Laboratory data

According to lab measurements, C (Fd-3m, diamond) has an elastic constant C44 of 580 GPa.